{"formula": "Sb (273 to 373 K)", "source": "experimental", "linear thermal expansion coefficient [10⁻⁶/K]": 10}
{"formula": "Nb (Im-3m, bcc, 293 K)", "source": "experimental", "linear thermal expansion coefficient [10⁻⁶/K]": 6.9}
{"formula": "Pu (P21/m, α, mean over phase range, on heating)", "source": "experimental", "linear thermal expansion coefficient [10⁻⁶/K]": 62}
{"formula": "Al2O3 (polycrystal, randomly oriented grains)", "source": "experimental", "linear thermal expansion coefficient [10⁻⁶/K]": 6}